Laboratory data

[experimental] Na2SiO3 (Si-O-Na (non-bridging) oxygen, for Si-O): bond length = 1.57 Å